- PbMg0.3Nb0.6Ti0.1O3 (field-induced, maximum, at 3.7 kV/cm bias): piezoelectric coefficient d33 (experimental) 1300 pC/N
- PbTiO3 (film, tetragonal perovskite, effective maximum under 45 kV/cm dc bias, 0.65 um film on LaNiO3/SiO2/Si): piezoelectric coefficient d33 (experimental) 75 pC/N
- (K0.49Na0.51)0.98Li0.02(Nb0.77Ta0.18Sb0.05)O3 (ceramic, BaZrO3-modified): piezoelectric coefficient d33 (experimental) 345 pC/N
- Na0.5Bi2.5Nb2O9 (ceramic, bismuth layer-structured, orthorhombic A21am): piezoelectric coefficient d33 (experimental) 12 pC/N
- Na0.426K0.06Bi0.486Ba0.028TiO3 (ceramic, perovskite): piezoelectric coefficient d33 (experimental) 191 pC/N
- Ba0.92Ca0.08TiO3 (ceramic, poled, low signal; 95 wt% BaTiO3, 5 wt% CaTiO3): piezoelectric coefficient d33 (experimental) 149 pC/N